Experimental results

- PbCuAsS3 (at 481 nm, seligmannite, natural mineral, As partly replaced by Sb, greatest principal value): reflectance (experimental) 33.9 %
- Co (at 200 nm): reflectance (experimental) 37 %
- NiAs (at 580 nm, nickeline, R1, polarised minimum): reflectance (experimental) 53.5 %
- Co (film, at 644 nm, 298 K): reflectance (experimental) 68 %